## BiF3 (298.15 K)
Measured results
heat capacity: 86 J/(mol K)

## Fe (Im-3m, bcc, high-purity iron, 293 K)
Measured results
heat capacity: 25 J/(mol K)

## KClO4 (298 K)
Measured results
heat capacity: 112 J/(mol K)

## Y3Al5O12 (Ia-3d, garnet, doped with 1.4e20 cm-3 Nd3+, 300 K)
Measured results
heat capacity: 350 J/(mol K)